Measured properties

- Ni2B (298 K): microindentation hardness (measured) 14 GPa
- VB2 (hexagonal): microindentation hardness (measured) 20.8 GPa
- YSi2 (load 0.3-0.4 N, 293 K): microindentation hardness (measured) 8.04 GPa
- InSb (F-43m, sphalerite): microindentation hardness (measured) 2.2 GPa
- ZnSiP2: microindentation hardness (measured) 11 GPa
- Si (at surface, 20 cN load, 10 s dwell, 300 K): microindentation hardness (measured) 9.63 GPa
- BAs (F-43m, sphalerite): microindentation hardness (measured) 19 GPa
- Si ((111) face, 10 s dwell time, along [11-2], 573 K): microindentation hardness (measured) 8.8 GPa
- TiC (film, 50 g load, CVD coating on WC-6%Co, CH4 flow 140 cm3/min): microindentation hardness (measured) 25.5 GPa